Reported measurements

Experiment gives Mg2SiO4 (forsterite, 300 K) a shear modulus of 81.3 GPa. Experiment gives Al2SiO5 (Pnma, sillimanite) a shear modulus of 92.9 GPa. Experiment gives Y (averaged experimental value referred to 0 K, 0 K) a shear modulus of 27.75 GPa. Experiments find that Zr (P63/mmc, hcp, textured rod samples, along c, 1133 K) has a shear modulus of 20.1 GPa. Experiment gives Al (approximate) a shear modulus of 27.1 GPa. Experiment gives CsBr (Pm-3m, CsCl structure, Hill average of single-crystal constants, 300 K) a shear modulus of 8.81 GPa. Experiments find that Na (treated as isotropic solid) has a shear modulus of 3.8 GPa. Experiments find that Fe (Im-3m, α, bcc) has a shear modulus of 84.8 GPa. Experiments find that Ti (β (bcc), average computed from measured single-crystal constants, 1273 K) has a shear modulus of 15.3 GPa. Experiment gives Ag (single-crystal modulus for specimen axis along the given direction, along [100]) a shear modulus of 43.64 GPa. Experiment gives BaTiO3 (298 K) a shear modulus of 37 GPa. Experiment gives Cd (polycrystal, 298 K) a shear modulus of 24 GPa. Experiments find that NaI (Fm-3m, polycrystal, NaCl structure, Voigt-Reuss-Hill average of single-crystal constants, 298 K) has a shear modulus of 8.59 GPa. Experiment gives MgO a shear modulus of 126 GPa. Experiments find that NaNO3 (R-3c, nitratine, isotropic average, 298 K) has a shear modulus of 12 GPa. Experiments find that Al2O3 (polycrystal, Lucalox, 298 K) has a shear modulus of 162.3 GPa. Experiments find that Th has a shear modulus of 27.9 GPa. Experiments find that Fe (Im-3m, α bcc) has a shear modulus of 82 GPa. Experiment gives GeSe2 (amorphous) a shear modulus of 11 GPa. Experiments find that Ni (sqrt(C44(C11-C12)/2) from single-crystal constants, 300 K) has a shear modulus of 78.9 GPa. Experiment gives Mo (Im-3m, bcc (A2)) a shear modulus of 125.53 GPa. Experiment gives Sm0.75Y0.25S (Fm-3m, NaCl type, along [100]) a shear modulus of 32 GPa. Experiment gives Sn (polycrystal, 293 K) a shear modulus of 18.41 GPa. Experiment gives Nb (Im-3m, bcc) a shear modulus of 36.23 GPa.